[experimental] ZnIn2S4 (polytype III_c): unit cell = c = 37.02 Å
[experimental] K2CO3(H2O)1.5 (monoclinic): unit cell = a = 10.29 Å, b = 13.82 Å, c = 7.12 Å
[experimental] NbC (Fm-3m, NaCl type): unit cell = a = 4.461 Å
[experimental] LiZn (Fd-3m, B32): unit cell = a = 6.234 Å